Experimental results

- CdS (P63mc, wurtzite, E1, in the basal plane): zone-centre TO phonon (measured) 242 cm⁻¹
- Si (Fd-3m, diamond, TO and LO degenerate, 300 K): zone-centre TO phonon (measured) 517 cm⁻¹
- CdS (P63mc, wurtzite, E1): zone-centre TO phonon (measured) 235 cm⁻¹
- ZnO (film, A1, film over-coated with a-Si:H at 200 C): zone-centre TO phonon (measured) 376.66 cm⁻¹
- GaAs (zincblende, high-resistivity, oscillator fit to infrared data, 300 K): zone-centre TO phonon (measured) 269 cm⁻¹
- InP (ZnS structure): zone-centre TO phonon (measured) 307 cm⁻¹
- ZnS (F-43m, zincblende, 300 K): zone-centre TO phonon (measured) 271 cm⁻¹
- Si (substrate under diamond film, approximate): zone-centre TO phonon (measured) 520 cm⁻¹
- Si (film, diamond, heavily phosphorus-doped polycrystalline film, about 250 nm): zone-centre TO phonon (measured) 520.5 cm⁻¹
- KI (Fm-3m, NaCl structure, 95 K): zone-centre TO phonon (measured) 107 cm⁻¹
- Ge: zone-centre TO phonon (measured) 304.6 cm⁻¹
- CdTe (300 K): zone-centre TO phonon (measured) 141 cm⁻¹
- GaN (P63mc, wurtzite, A1, 300 K): zone-centre TO phonon (measured) 531 cm⁻¹
- GaAs (zincblende, k = 0): zone-centre TO phonon (measured) 270 cm⁻¹
- CdS (P63mc, wurtzite, A1): zone-centre TO phonon (measured) 233 cm⁻¹
- InP (F-43m, zincblende, 300 K): zone-centre TO phonon (measured) 307.2 cm⁻¹